Values from experiment

## AgCl (Debye fit near T/theta = 0.3, calorimetric)
Experimental results
Debye temperature: 180 K